CeRu3B2 is a metal, with no band gap. LuNiBC is a metallic conductor, and has no band gap. Diboron trioxide (B2O3) is known to have a band gap of 9.0 eV. B2OsSc is a metallic conductor, and has no band gap. What is the band gap of diboron trisulfide? It is 3.7 eV. LuB2C2 is a metal, with no band gap.